Experimental results

ZrO2 was studied experimentally, and its melting point equals 2800 °C. As measured, Cu4Ge3Se5 (cubic, congruent) is found to have a melting point of 615 °C. As measured, Ni is found to have a melting point of 1452 °C. As measured, MoF6 (body-centered cubic) is found to have a melting point of 17.4 °C. As measured, KVO3 (Pbcm, orthorhombic, congruent) is found to have a melting point of 520 °C. As measured, Ce2S3 (γ) is found to have a melting point of 2060 °C. As measured, TiC (fcc) is found to have a melting point of 3067 °C. (MnSO4)2K2SO4 was studied experimentally, and its melting point equals 845 °C. XeF5RuF6 was studied experimentally, and its melting point equals 152 °C. As measured, CrB2 (hexagonal) is found to have a melting point of 2150 °C. Rb3TiCl6 was studied experimentally, and its melting point equals 779 °C. As measured, BeCl2 (reported values disagree) is found to have a melting point of 399 °C. As measured, NaOH(H2O)1 (hydrate loses water, 1 to 0) is found to have a melting point of 64 °C. As measured, S (α-orthorhombic, metastable, to S8 liquid) is found to have a melting point of 112.8 °C. As measured, NaMnO4(H2O)3 is found to have a melting point of 36 °C. As measured, N3P3Cl6 (Pnma) is found to have a melting point of 113.5 °C. As measured, TiO2 (P42/mnm, ceramic, rutile, approximate, depends on oxygen partial pressure) is found to have a melting point of 1840 °C. ScI3 (vapour pressure above 1 atm) was studied experimentally, and its melting point equals 945 °C. As measured, SiO2 (high cristobalite (β), cubic) is found to have a melting point of 1713 °C. Br (solid) was studied experimentally, and its melting point equals -7.2 °C. As measured, Hf (Im-3m, bcc) is found to have a melting point of 2230 °C. As measured, NaAl11O17 is found to have a melting point of 2000 °C. NbC (cubic face-centered) was studied experimentally, and its melting point equals 3600 °C. Ca11Si4O18F2 (incongruent) was studied experimentally, and its melting point equals 1170 °C.